Values from experiment

RbBr (160 K) by measurement -> density 3.398 g/cm³
Ca (fcc) by measurement -> density 1.56 g/cm³
ZnWO4 (P2/c, wolframite) by measurement -> density 7.87 g/cm³
HoB66 (cubic, theoretical density) by measurement -> density 2.74 g/cm³
Na2Al2Si3O10(H2O)2 (natrolite, calculated from X-ray cell and analysis) by measurement -> density 2.26 g/cm³
NO (solid, corrected to 0 K, 0 K) by measurement -> density 1.58 g/cm³
Rh (fcc, 293 K) by measurement -> density 12.4 g/cm³
PbO by measurement -> density 9.6 g/cm³
AgGaSe2 (I-42d, chalcopyrite) by measurement -> density 5.84 g/cm³
Gd2SiO5 (P21/c, monoclinic P21/c) by measurement -> density 6.7 g/cm³
CaO (Fm-3m, rock salt, X-ray density, 299 K) by measurement -> density 3.3453 g/cm³
C (diamond, manufactured, semiconducting) by measurement -> density 3.5 g/cm³
CoB (theoretical density) by measurement -> density 7.32 g/cm³
PbCuAsS3 (Pmmn, seligmannite, specific gravity, natural crystal from Bingham) by measurement -> density 5.38 g/cm³
Mg2Al4Si5O18 (cordierite, orthorhombic) by measurement -> density 2.51 g/cm³
CaTiO3 (perovskite, specific gravity) by measurement -> density 4 g/cm³
KAl7(NO3)4Cl2(OH)16(H2O)8 (sveite, calculated from cell) by measurement -> density 2.2 g/cm³
KBH4 by measurement -> density 1.178 g/cm³
ZrSi (Pnma) by measurement -> density 5.6 g/cm³
NaCa2.5Al6Si10O32(H2O)13 (I-4m2, garronite, from X-ray cell) by measurement -> density 2.146 g/cm³
MnWO4 (hübnerite) by measurement -> density 7.18 g/cm³
Ca (listed as specific gravity) by measurement -> density 1.55 g/cm³
YCo6Ge6 (P6/mmm) by measurement -> density 8.17 g/cm³
Pb6Ca4(OH)2(Si2O7)3 (ganomalite) by measurement -> density 5.74 g/cm³
GdSF (P4/nmm, tetragonal PbFCl type) by measurement -> density 6.85 g/cm³
Mg2SiO4 (theoretical (full) density) by measurement -> density 3.22 g/cm³
Ni3S2 by measurement -> density 5.82 g/cm³
Dy by measurement -> density 8.565 g/cm³
CsZnGdSe3 (orthorhombic, X-ray density, 153 K) by measurement -> density 5.439 g/cm³
ZnO (zincite, 298 K) by measurement -> density 5.675 g/cm³
V2O3 (corundum) by measurement -> density 4.843 g/cm³
As (gray, rhombohedral) by measurement -> density 5.75 g/cm³